compound	unit cell (experimental)
Hg14P14Pd72 (P4/mmm, powder, AsPd5Tl type)	a = 3.983 Å, c = 6.957 Å
Tl2Ba2CaCu2O8 (2212, tetragonal)	a = 3.85 Å, c = 29.55 Å
KCu2(CN)3(H2O)	a = 12.105 Å, b = 8.2 Å, c = 7.5 Å
AlN	a = 3.113 Å, c = 4.982 Å
Pr2Fe17N3	a = 8.77 Å, c = 12.64 Å
Pr (Im-3m, β (bcc), high-temperature phase, above 795 C)	a = 4.13 Å
Rb4Sn4(NH3)2	a = 13.097 Å, b = 9.335 Å, c = 13.237 Å
InBr3	a = 6.695 Å, b = 11.641 Å, c = 6.633 Å